Laboratory data

Q: What linear thermal expansion coefficient has been measured for TiO2 (in the basal plane)?
A: 7 10⁻⁶/K.